- ZrF4: monoclinic angle β (measured) 94.5 °